Experimental results

| composition | shear modulus [GPa], experimental |
|---|---|
| Si3N4 | 122 |
| CdSe (P63mc) | 15 |
| CaCO3 (calcite, isotropic polycrystal average) | 32 |
| W (1873 K) | 129 |
| Ti (polycrystal, listed as C44 of isotropic polycrystal) | 44 |
| MgSiO3 (protoenstatite, isotropic average, 298 K) | 63 |
| Be (P63/mmc, α, hcp, approximate) | 135 |
| Gd (polycrystal, 300 K) | 23 |